Measured properties

Task: give the experimental result for WOCl4.
Answer: melting point 211 °C

Task: give the experimental result for Zn3As2 (Pn-3m, cubic).
Answer: melting point 1020 °C

Task: give the experimental result for As2S3 (β (red)).
Answer: melting point 300 °C

Q: What melting point has been measured for CrB2 (congruent)?
A: 2200 °C.

Task: give the experimental result for KAlSi3O8 (potassium feldspar, monoclinic).
Answer: melting point 1150 °C

Q: What melting point has been measured for ReOCl4?
A: 29 °C.

Q: What melting point has been measured for Nb (Im-3m, bcc)?
A: 2470 °C.

Task: give the experimental result for OsO4 (yellow).
Answer: melting point 40 °C

Q: What melting point has been measured for K2NbCl6?
A: 782 °C.

Task: give the experimental result for Gd2Ge2Se7.
Answer: melting point 1000 °C

Task: give the experimental result for LiRbCl2 (incongruent).
Answer: melting point 321 °C

Q: What melting point has been measured for TlBr3(H2O)4 (hydrate, decomposes easily)?
A: 40 °C.